Laboratory data

## Bi (100 K)
Experimental results
thermal conductivity: 19 W/(m K)

## Bi (273 K)
Experimental results
thermal conductivity: 8.3 W/(m K)

## Mg
Experimental results
thermal conductivity: 159.6 W/(m K)

## MgO (ceramic, 1273 K)
Experimental results
thermal conductivity: 7.0943 W/(m K)